Reported measurements

As measured, MgAl2O4 (spinel) is found to have a pressure derivative of the bulk modulus of 5.15.
SiO2 (quartz, isothermal) was studied experimentally, and its pressure derivative of the bulk modulus equals 6.4.
LiI (Fm-3m, NaCl structure) was studied experimentally, and its pressure derivative of the bulk modulus equals 6.15.
CaCO3 (R-3c, calcite) was studied experimentally, and its pressure derivative of the bulk modulus equals 4.15.
BC5 (cubic, diamond-like) was studied experimentally, and its pressure derivative of the bulk modulus equals 4.5.
Fe72Pt28 (adiabatic, zero-pressure limit, just below Curie point, 363 K) was studied experimentally, and its pressure derivative of the bulk modulus equals 4.
As measured, KI (isothermal pressure derivative of adiabatic modulus, 298 K) is found to have a pressure derivative of the bulk modulus of 6.49.
As measured, Ge is found to have a pressure derivative of the bulk modulus of 4.71.
NaF (Fm-3m, NaCl structure) was studied experimentally, and its pressure derivative of the bulk modulus equals 5.25.
Ge38Sb8I8 (Murnaghan fit) was studied experimentally, and its pressure derivative of the bulk modulus equals 4.5.
NaNO3 (nitratine) was studied experimentally, and its pressure derivative of the bulk modulus equals 6.6.
As measured, NaI (Fm-3m, NaCl structure) is found to have a pressure derivative of the bulk modulus of 5.58.
FeO (6-coordinated) was studied experimentally, and its pressure derivative of the bulk modulus equals 4.9.
LaSe was studied experimentally, and its pressure derivative of the bulk modulus equals 4.7.
MgTe was studied experimentally, and its pressure derivative of the bulk modulus equals 4.1.
NaF (Fm-3m, NaCl structure, adiabatic, dB_S/dP, 298 K) was studied experimentally, and its pressure derivative of the bulk modulus equals 5.18.
As measured, Ti0.667Al0.333 (P63/mmc, α2) is found to have a pressure derivative of the bulk modulus of 4.4.
As measured, Mg2SiO4 (polycrystal, wadsleyite (β), adiabatic, hydrous with 0.73 wt% H2O, finite strain fit, 298 K) is found to have a pressure derivative of the bulk modulus of 4.84.
As measured, Mg0.92Fe0.08O (polycrystal, magnesiowüstite, approximate value, data to 0.5 GPa) is found to have a pressure derivative of the bulk modulus of 3.7.
CaF2 (Fm-3m, fluorite) was studied experimentally, and its pressure derivative of the bulk modulus equals 5.22.
Fe2SiO4 (fayalite) was studied experimentally, and its pressure derivative of the bulk modulus equals 6.
Mg3Al2(SiO4)3 (Ia-3d, pyrope) was studied experimentally, and its pressure derivative of the bulk modulus equals 4.4.
As measured, Al2O3 (α) is found to have a pressure derivative of the bulk modulus of 4.
C (fcc C60) was studied experimentally, and its pressure derivative of the bulk modulus equals 11.5.
As measured, RbCl (298 K) is found to have a pressure derivative of the bulk modulus of 5.5.
Ti2GaN (hexagonal, from compression to about 50 GPa) was studied experimentally, and its pressure derivative of the bulk modulus equals 3.5.
As measured, Rb3C60 (cubic, from a modified equation of state, 300 K) is found to have a pressure derivative of the bulk modulus of 4.5.
As measured, Fe (ε (hcp), high-pressure phase, extrapolated to zero pressure) is found to have a pressure derivative of the bulk modulus of 4.29.
As measured, RbI (Fm-3m, rock salt, isothermal, 295 K) is found to have a pressure derivative of the bulk modulus of 5.38.
As measured, Cu2O (Cu2O type, adiabatic bulk modulus) is found to have a pressure derivative of the bulk modulus of 4.46.
As measured, MgSiO3 (perovskite, isothermal) is found to have a pressure derivative of the bulk modulus of 3.9.
As measured, MgAl2O4 (Fd-3m, spinel, adiabatic modulus, isothermal pressure derivative, 298 K) is found to have a pressure derivative of the bulk modulus of 4.89.